Laboratory data

[measured] MnO (Fm-3m, manganosite, six equal cation-anion distances, for Mn-O): bond length = 2.2 Å
[measured] Yb3Al5O12 (garnet, octahedral Al site, for Al-O): bond length = 1.9 Å
[measured] MgAl2O4 (Fd-3m, spinel, octahedral site, for Al-O, 1503 K): bond length = 2 Å
[measured] Cu3.6Mo6S8 (R-3, Chevrel phase, intracluster distance, for Mo-Mo): bond length = 2.7 Å
[measured] Zn3(BO3)2 (C2/c, monoclinic, B(2)-O(4), for B-O): bond length = 1.4 Å
[measured] TiB2 (within B layer, for B-B): bond length = 1.8 Å
[measured] Ca3Al2Si3O12 (grossular, mean of four bonds, tetrahedral Si site, for Si-O): bond length = 1.6 Å
[measured] FeF3 (R-3c, rhombohedral, for Fe-F, 300 K): bond length = 1.9 Å
[measured] NiWO4 (P2/c, wolframite, four shorter bonds of distorted octahedron, for W-O): bond length = 1.8 Å
[measured] Cu(UO2)2(PO4)2(H2O)8 (meta-torbernite, shorter uranyl bond, first listed U site, for U-O): bond length = 1.8 Å
[measured] RbAmO2CO3 (mean over 12-coordinated Rb, for Rb-O): bond length = 3.1 Å
[measured] K2NbOF5 (bond trans to another halogen, for Nb-F): bond length = 1.8 Å
[measured] K2O (for K-O): bond length = 2.8 Å
[measured] CeCo4B (P6/mmm, CeCo4B type, for Ce-Co): bond length = 2.9 Å
[measured] Bi(OH)SeO4(H2O) (mean over 5 or 6 nearest O, for Bi-O): bond length = 2.4 Å
[measured] Ca (Fm-3m, fcc, for Ca-Ca, 298 K): bond length = 4 Å